Experimental results

Task: give the experimental result for Pb5(SiO4)(VO4)2 (along c, 293 K).
Answer: transverse speed of sound 1.73 km/s

Task: give the experimental result for SiO2.
Answer: transverse speed of sound 4.1 km/s

Task: give the experimental result for MgO.
Answer: transverse speed of sound 6.03 km/s

Q: What transverse speed of sound has been measured for Fe2TiO4 (Fd-3m, polycrystal, spinel)?
A: 2.33 km/s.

Task: give the experimental result for Na2Al2Si3O10(H2O)2 (natrolite, quasi-transverse, displacement in the (100) plane, along [011]).
Answer: transverse speed of sound 3.49 km/s

Task: give the experimental result for LiIn (along [100], 293 K).
Answer: transverse speed of sound 2.27 km/s

Task: give the experimental result for Pb0.50Sn0.50Te (Fm-3m, NaCl type, polarised along [001], along [110], 298 K).
Answer: transverse speed of sound 1.344 km/s

Q: What transverse speed of sound has been measured for NaCl (halite)?
A: 2.628 km/s.